Experimental results

formula	linear thermal expansion coefficient (experimental) [10⁻⁶/K]
Sm2O2Te (300 K)	13.5
Al2O3 (ceramic, 99% alumina, typical value)	7.5
Ce0.5Nd0.5O1.75 (Fm-3m, fluorite, 293 to 1473 K)	11.87
TiB2 (ceramic, hexagonal)	6.4
C (P63/mmc, graphite, in the basal plane, 298 K)	-1
La0.8Sr0.2Cr0.5Mn0.5O3 (mean, in air, oxygen-nonstoichiometric, 793 to 1229 K)	10.1
ZnSe (polycrystal, vapor deposited, 298 K)	7.1
Na (75 K)	35
Cu (typical value, 298 K)	16.5
Al2O3 (R-3c, sapphire, 298 K)	5.5
Sc (along c, 1200 K)	17.4
As2S3 (amorphous)	23.7
Be (polycrystal, commercial sheet)	11.5
Zr (hcp, 293 to 313 K)	5.9
Sn (body-centered tetragonal, 293 K)	22
Al (293 to 573 K)	25.7
Au (800 K)	17
Ti3Al (P63/mmc, D0_19)	12
Sn (I41/amd, powder, β (white tin), in the basal plane, 288 to 323 K)	16.77
SiO2 (quartz, along c, 273 to 773 K)	12.8
Sb (rhombohedral, 293 K)	10.5
S (crystalline, mean over directions, 313 K)	64.13
Ni (mean, mostly over 0-100 C)	12.5
Al2O3 (ceramic, 99.9% purity or better)	8.1
MgF2 (polycrystal, 500 K)	13.3
Cu (fcc, 90 K)	9.5
Sc (along c, 293 K)	15.2
Cr (293 K)	6.12
Pb (Fm-3m, fcc, 273 to 373 K)	29
SiO2 (amorphous, mean from 0 °C, 273.15 to 373.15 K)	0.51
Sc2O3 (Ia-3)	8.1
InSe (γ, along c, 50 to 300 K)	12.97